composition, source, cohesive energy [kJ/mol]
Cu (sublimation enthalpy), experimental, 338
"Ti (hcp, atomization enthalpy at 298 K, 298 K)", experimental, 471.1
K (sublimation enthalpy to gaseous atoms), experimental, 90
CuO (298 K), experimental, 744.8